Experimental results

InAs (for Zn) by measurement -> activation energy of diffusion 1.17 eV